Experimental results

When GaSb (slow component, for Li, 800 to 930 K) is measured, the diffusion prefactor D0 is 0.00023 cm²/s.
Researchers measured Au (dilute, for Au) and found that its diffusion prefactor D0 is 0.031 cm²/s.
When Fe (0.1-1 wt% C, for C, 1023 to 1523 K) is measured, the diffusion prefactor D0 is 0.12 cm²/s.
When Ti (β, single-exponential fit, approximate, for Ti, 1173 to 1813 K) is measured, the diffusion prefactor D0 is 0.0016 cm²/s.
Researchers measured TiO (Fm-3m, sodium chloride, representative literature value, for Ti) and found that its diffusion prefactor D0 is 1 cm²/s.
When Au0.495Cd0.505 (115Cd tracer, for Cd, 713 to 823 K) is measured, the diffusion prefactor D0 is 0.22 cm²/s.
When Fe (0.14 at.% Cu, for Cu, 1073 to 1473 K) is measured, the diffusion prefactor D0 is 3 cm²/s.
Researchers measured Nb (Im-3m, bcc, high-temperature term of two-exponential fit, for Nb) and found that its diffusion prefactor D0 is 3.7 cm²/s.
When Si0.47Ge0.53 (for Sn) is measured, the diffusion prefactor D0 is 800 cm²/s.
Researchers measured KAlSi3O8 (microcline, for K, 873 to 1073 K) and found that its diffusion prefactor D0 is 134 cm²/s.
Researchers measured GaSb (for In) and found that its diffusion prefactor D0 is 1.2e-07 cm²/s.
When Hf (for O, 773 to 1323 K) is measured, the diffusion prefactor D0 is 0.66 cm²/s.
When InSb (for Ni, 713 to 783 K) is measured, the diffusion prefactor D0 is 1e-07 cm²/s.
Researchers measured Cu (for Ag) and found that its diffusion prefactor D0 is 0.61 cm²/s.
Researchers measured KBr (Fm-3m, NaCl structure, for K, 743 to 1003 K) and found that its diffusion prefactor D0 is 0.01 cm²/s.
Researchers measured K (bcc, second term of two-exponential fit, for K) and found that its diffusion prefactor D0 is 1 cm²/s.
When Fe (Im-3m, α (bcc), for Fe) is measured, the diffusion prefactor D0 is 2 cm²/s.
When W (polycrystal, for U, 1973 to 2473 K) is measured, the diffusion prefactor D0 is 0.002 cm²/s.
Researchers measured Si (intrinsic diffusion conditions, for In) and found that its diffusion prefactor D0 is 16 cm²/s.
Researchers measured Na2Si3O7 (amorphous, glass, self-diffusion, for Na, 623 to 773 K) and found that its diffusion prefactor D0 is 0.021 cm²/s.
Researchers measured Si (low dopant concentration, for Sb) and found that its diffusion prefactor D0 is 13 cm²/s.
When Ge (intrinsic diffusion, low P concentration, for P, 873 to 1193 K) is measured, the diffusion prefactor D0 is 9.1 cm²/s.
Researchers measured Zn0.986Ag0.014 (for Zn, along c, 593 to 688 K) and found that its diffusion prefactor D0 is 0.17 cm²/s.
Researchers measured V (bcc, normal lattice diffusion, lower-temperature branch, for V) and found that its diffusion prefactor D0 is 0.36 cm²/s.